Values from experiment

Q: What ordered moment has been measured for HoNiO3 (P21/c, monoclinic P21/n, larger-moment Ni site, charge-ordered, for Ni)?
A: 1.4 μB.

Q: What ordered moment has been measured for Fe2O3 (α, rhombohedral, for Fe)?
A: 5 μB.

Q: What ordered moment has been measured for TbSb (rock salt, for Tb)?
A: 8.2 μB.

Q: What ordered moment has been measured for NpC (Fm-3m, in the ferromagnetic state, for Np)?
A: 1.4 μB.

Task: give the experimental result for Nd0.55Y0.45MnO3 (c component of cycloid only, for Mn, along c, 2 K).
Answer: ordered moment 1.8 μB

Q: What ordered moment has been measured for HoSb (rock salt, for Ho)?
A: 9.3 μB.

Q: What ordered moment has been measured for Fe0.66Ni0.34 (disordered invar alloy, for Ni, 300 K)?
A: 0.87 μB.

Task: give the experimental result for UBi (for U).
Answer: ordered moment 3 μB

Q: What ordered moment has been measured for TbCo3B2 (for Tb, 10 K)?
A: 5.6 μB.

Task: give the experimental result for Fe2.625Cr0.375Al0.5Si0.5 (Fm-3m, powder, DO3, Fe on (A,C) sites, nominal composition, for Fe, 10 K).
Answer: ordered moment 1.4 μB

Task: give the experimental result for ZnFeF5(H2O)2 (powder, Fe3+, for Fe, 1.5 K).
Answer: ordered moment 3.8 μB

Task: give the experimental result for Y2Fe13.72Si0.28B (P42/mnm, 16k1 site, for Fe, 8 K).
Answer: ordered moment 1.7 μB